Measured properties

## Ho2O2SO4 (powder)
Experimental results
Néel temperature: 3.35 K

## RbMnCl3 (P63/mmc, hexagonal)
Experimental results
Néel temperature: 94 K

## YbVO3 (magnetic ordering temperature)
Experimental results
Néel temperature: 94 K

## Rb2CuCl2Br2
Experimental results
Néel temperature: 17.2 K

## TbHg (Pm-3m, CsCl type)
Experimental results
Néel temperature: 80 K

## CsMnCl3(H2O)2 (three-dimensional ordering of chain compound)
Experimental results
Néel temperature: 4.89 K

## PbCrO3 (perovskite)
Experimental results
Néel temperature: 240 K

## NdRu2Si2 (I4/mmm, ThCr2Si2 type, onset of sine-modulated order; ferromagnetic below 10 K)
Experimental results
Néel temperature: 26 K

## USb0.9Te0.1 (Fm-3m, NaCl type)
Experimental results
Néel temperature: 205 K

## HoAsO4 (I41/amd, zircon type)
Experimental results
Néel temperature: 0.56 K

## UNi2Si2 (I4/mmm, ThCr2Si2 type)
Experimental results
Néel temperature: 124 K

## MnBr2(H2O)4 (approximate)
Experimental results
Néel temperature: 2.2 K

## (NH4)2MnF5 (canted spins; other reports differ)
Experimental results
Néel temperature: 5.2 K

## Nd (complex order, further transition at 7 K)
Experimental results
Néel temperature: 19 K

## Fe2SiO4 (Pnma, fayalite)
Experimental results
Néel temperature: 65.1 K

## YCr0.8Mn0.2O3
Experimental results
Néel temperature: 93 K